Sn3O(OH)2SO4 (for Sn) by measurement -> quadrupole splitting 2 mm/s
SnO2 (for Sn, 77 K) by measurement -> quadrupole splitting 0.45 mm/s
CaFe3Si2O8(OH) (ilvaite, Fe2+ at B site, for Fe, 425 K) by measurement -> quadrupole splitting 2.16 mm/s
Fe(Fe(CN)6) (Berlin Green, low-spin Fe(III) site bonded to C, for Fe) by measurement -> quadrupole splitting 0.119 mm/s
Mg2SnO4 (Fd-3m, spinel, for Sn, 298 K) by measurement -> quadrupole splitting 1.2 mm/s
Sn2P2O7 (for Sn) by measurement -> quadrupole splitting 1.61 mm/s
CoTiO3 (R-3, ilmenite, Fe2+ dopant in host, for Fe, 4.2 K) by measurement -> quadrupole splitting 0.2 mm/s
ZnMnFeO4 (for Fe, 295 K) by measurement -> quadrupole splitting 0.52 mm/s
SnO (for Sn, 298 K) by measurement -> quadrupole splitting 1.36 mm/s
Sr2Fe1.04Ru0.96O6 (Pnma, polycrystal, Fe3+ major subspectrum, above 90 K, wide distribution, for Fe) by measurement -> quadrupole splitting 0.4 mm/s
SnF2 (α, for Sn, 298 K) by measurement -> quadrupole splitting 1.53 mm/s
CaTi0.50Fe0.50O2.75 (tetrahedral site, for Fe, 295 K) by measurement -> quadrupole splitting 1.42 mm/s
CaFe3Ti4O12 (polycrystal, perovskite, square planar Fe2+ site, for Fe) by measurement -> quadrupole splitting 2.85 mm/s
K3NpO2F5 (for Np, 4.2 K) by measurement -> quadrupole splitting 5 mm/s
Cs2(AuBr2)(AuBr4) (powder, Au(III) site, for Au, 16 K) by measurement -> quadrupole splitting 1.1 mm/s
Sr2FeReO6 (powder, minor doublet, 2% of spectrum, for Fe, 298 K) by measurement -> quadrupole splitting 0.46 mm/s